formula	unit cell (experimental)
LaF3 (hexagonal)	a = 7.19 Å, c = 7.35 Å
Cr3Si (cubic)	a = 4.56 Å
Nd5Co19B6 (P6/mmm, 298 K)	a = 5.12 Å
Rb2Co3(H2O)2B4P6O24(OH)2 (orthorhombic)	a = 9.5 Å, b = 12.27 Å, c = 20.07 Å
Ba5(PO4)3Cl (alforsite (apatite))	a = 10.25 Å, c = 7.64 Å
Mg3B2O6 (kotoite)	a = 5.4 Å, b = 8.42 Å, c = 4.5 Å
Ho2Ru2O7 (Fd-3m, pyrochlore)	a = 10.15 Å
Co2CrAl (Fm-3m, L2_1)	a = 5.74 Å
Si2Te3 (hexagonal superstructure cell)	c = 13.48 Å
In2Se3 (δ (hexagonal))	a = 4.01 Å, c = 9.64 Å
Nb5Ge3 (I4/mcm, W5Si3 type)	a = 10.15 Å, c = 5.14 Å
Tl2AlF5(H2O)	a = 10.06 Å, b = 8.24 Å, c = 7.47 Å
Ag2Se1.02 (polycrystal, β, orthorhombic, nominal composition, after spark plasma sintering)	a = 4.34 Å, b = 7.07 Å, c = 7.77 Å
YBa2Cu3O7 (orthorhombic 123, typical, oxygen-deficient O6+delta, delta < 1)	a = 3.82 Å, b = 3.89 Å, c = 11.68 Å
LiPd2Ge (Fm-3m, Heusler (L2_1A type))	a = 6.01 Å
HgTe (F-43m, zincblende)	a = 6.48 Å
MgWO4(H2O)2	a = 5.92 Å, b = 10.24 Å, c = 8.57 Å
Ag2Mo6Se6 (M2Mo6X6 type, hexagonal)	c = 4.5 Å
UBe12.65Ga0.35 (powder, arc cast, nominal composition, 298 K)	a = 10.28 Å
CaTiO3 (perovskite)	a = 5.44 Å, b = 7.64 Å, c = 5.38 Å
ZrP2O7 (cubic)	a = 8.21 Å
Mn3Ag0.8Co0.2N (Pm-3m, polycrystal, antiperovskite, 298 K)	a = 3.99 Å
Li2NiF4 (Fd-3m, inverse spinel)	a = 8.31 Å
FeSiO3 (orthoferrosilite, synthetic end-member)	a = 18.43 Å, b = 9.08 Å, c = 5.24 Å
Mn0.73V0.20Se (α-MnSe type, V solubility limit at 1150 C, cation vacancies)	a = 5.43 Å
TbCo2Si2 (I4/mmm, powder, ThCr2Si2 type)	a = 3.9 Å, c = 9.77 Å
Pd4Th (Pm-3m, L1_2)	a = 4.11 Å
K2TcBr6 (face-centred cubic)	a = 10.37 Å
TiN (fcc, bulk)	a = 4.24 Å
ZnS (SiC-type polytype, c = 46.79 A)	a = 3.82 Å, c = 46.79 Å
K2Sn(OH)6 (S1_2)	a = 6.53 Å, c = 12.78 Å
RbBO2	a = 13.21 Å, c = 7.78 Å